Experimental results

- Pt0.923Ti0.077 (solution treated at 1000 C, 2 wt% Ti): Vickers hardness (measured) 180 kgf/mm²
- Pt (99.9% Pt, 523 K): Vickers hardness (measured) 53 kgf/mm²
- Au (99.99% purity, 673 K): Vickers hardness (measured) 16 kgf/mm²
- ZrB2 (P6/mmm, AlB2 type, 50 g load): Vickers hardness (measured) 2200 kgf/mm²
- Mo0.952Hf0.048 (300 K): Vickers hardness (measured) 318 kgf/mm²
- Mg12Ce (second-phase crystals in Mg alloy, 293 K): Vickers hardness (measured) 168 kgf/mm²
- TaBe12 (2.5 kg load, 298 K): Vickers hardness (measured) 720 kgf/mm²
- Cu3Sn (orthorhombic Cu3Ti type, HV0.005): Vickers hardness (measured) 472 kgf/mm²
- FeO (873 K): Vickers hardness (measured) 210 kgf/mm²
- ZrC (fcc, microhardness, 50 g load): Vickers hardness (measured) 2700 kgf/mm²
- Bi2S3 (bismuthinite, natural mineral, mean of reported values): Vickers hardness (measured) 127 kgf/mm²
- NbB2: Vickers hardness (measured) 2100 kgf/mm²
- Ti (polycrystal, commercially pure, as-cast): Vickers hardness (measured) 234.22 kgf/mm²
- Au (film, soft unalloyed electrodeposit): Vickers hardness (measured) 65 kgf/mm²
- NbC: Vickers hardness (measured) 2050 kgf/mm²
- Ba3C60 (amorphous, collapsed fulleride, after treatment at 15 GPa and 900 °C): Vickers hardness (measured) 1700 kgf/mm²
- Al2O3 (R-3c, ceramic, α (corundum), purity >99.8%, grain size 3-6 um): Vickers hardness (measured) 2300 kgf/mm²
- Fe2B (film, layer on 0.07% C steel, electrolysis boriding at 950 C, microhardness): Vickers hardness (measured) 1450 kgf/mm²
- MnS (Fm-3m, alabandite, average, 100 g load): Vickers hardness (measured) 167 kgf/mm²
- Zn (P63/mmc, hcp): Vickers hardness (measured) 30 kgf/mm²
- Nb0.1Mo0.9 (polycrystal, HV 10, sintered, rolled, annealed 1700 °C 45 min): Vickers hardness (measured) 235 kgf/mm²
- Ir (annealed): Vickers hardness (measured) 230 kgf/mm²
- Fe3C (cementite): Vickers hardness (measured) 1340 kgf/mm²
- Ni78Si10B12 (amorphous, 298 K): Vickers hardness (measured) 860 kgf/mm²